Reported measurements

[experimental] Th (373 K): thermal conductivity = 54.73 W/(m K)
[experimental] SiC (ceramic, sintered with Al2O3 additive, high-purity beta-SiC powder, 1673 K): thermal conductivity = 32 W/(m K)
[experimental] Zn (at solidus, along solidification direction, 693 K): thermal conductivity = 108 W/(m K)
[experimental] BeO (150 K): thermal conductivity = 1360 W/(m K)
[experimental] BeO (ceramic): thermal conductivity = 222 W/(m K)
[experimental] ZnO (P63mc, wurtzite, Zn-terminated face of c-oriented crystal, as grown, 298 K): thermal conductivity = 100 W/(m K)
[experimental] Ag (326 K): thermal conductivity = 402.8 W/(m K)
[experimental] Sn (103 K): thermal conductivity = 81.6 W/(m K)
[experimental] Si (film, single-crystal SOI layer, 3 um thick, P-doped 1.0e18 cm-3, 300 K): thermal conductivity = 121 W/(m K)
[experimental] ThO2 (423 K): thermal conductivity = 9.54 W/(m K)
[experimental] Au (298 K): thermal conductivity = 291 W/(m K)
[experimental] LiYF4 (Tm-doped laser crystal): thermal conductivity = 7.2 W/(m K)
[experimental] Th (100 K): thermal conductivity = 59.9 W/(m K)
[experimental] Ba7.93Ga17.13Si28.72 (1.1e+21 carriers per cm³, 298 K): thermal conductivity = 1.95 W/(m K)
[experimental] SiO2 (amorphous, vitreous silica, clear transparent, best literature values, 600 K): thermal conductivity = 1.74 W/(m K)
[experimental] LiB3O5 (along a): thermal conductivity = 2.7 W/(m K)
[experimental] HfO2 (monoclinic, 293 K): thermal conductivity = 4.3 W/(m K)
[experimental] Al (99.75% Al, 293 K): thermal conductivity = 229 W/(m K)
[experimental] Si3N4: thermal conductivity = 80 W/(m K)
[experimental] Mg (173 K): thermal conductivity = 160 W/(m K)
[experimental] Cd (300 K): thermal conductivity = 104.6 W/(m K)
[experimental] SiO2 (quartz, in the basal plane, 400 K): thermal conductivity = 4.71 W/(m K)
[experimental] Re (hcp, along c, 2600 K): thermal conductivity = 66.3 W/(m K)
[experimental] Yb0.05Y0.95AlO3 (along c, 150 K): thermal conductivity = 13.5 W/(m K)